Measured properties

Cr (adiabatic, 77 K) | measured | elastic constant C44 103 GPa
TiN (film, cubic, epitaxial single-crystal film on MgO(001), 1.2 um thick) | measured | elastic constant C44 171 GPa
CsBr (Pm-3m, CsCl structure, adiabatic, 4.2 K) | measured | elastic constant C44 10 GPa
GaAs (F-43m, zinc blende, 300 K) | measured | elastic constant C44 59 GPa